Measured properties

Q: What static permittivity has been measured for Li2SO4(H2O) (tensor component 11)?
A: 5.6.